Values from experiment

As measured, Y2Fe14B (effective K1, 298 K) is found to have a magnetic anisotropy constant of 1.1 MJ/m³.

Ni (K1, 298 K) was studied experimentally, and its magnetic anisotropy constant equals -0.0051 MJ/m³.

As measured, Ca3Fe3.1V1.5Sc0.4O12 (garnet, 293 K) is found to have a magnetic anisotropy constant of -1.2e-05 MJ/m³.

As measured, Fe (Im-3m, α, 298 K) is found to have a magnetic anisotropy constant of 0.05 MJ/m³.

Fe (K1, approximate, 298 K) was studied experimentally, and its magnetic anisotropy constant equals 0.045 MJ/m³.

Ni0.488Fe0.512 (50 wt% Ni, 298 K) was studied experimentally, and its magnetic anisotropy constant equals 0.0008 MJ/m³.

As measured, Mn5Ge3 (hexagonal, K1, 77 K) is found to have a magnetic anisotropy constant of 0.42 MJ/m³.

As measured, BaFe12O19 (magnetoplumbite, 300 K) is found to have a magnetic anisotropy constant of 0.33 MJ/m³.

Fe0.73Al0.27 (K1, disordered, 298 K) was studied experimentally, and its magnetic anisotropy constant equals -0.001 MJ/m³.

Fe0.1Co0.4Ni0.5 (653 K) was studied experimentally, and its magnetic anisotropy constant equals -0.0009 MJ/m³.

Y1.92Sm0.1Ca0.98Fe4.02Ge0.98O12 (film, garnet, cubic K1, as distinct from uniaxial Ku) was studied experimentally, and its magnetic anisotropy constant equals -0.000205 MJ/m³.

CoFe2O4 (Fd-3m, spinel, bulk) was studied experimentally, and its magnetic anisotropy constant equals 0.3 MJ/m³.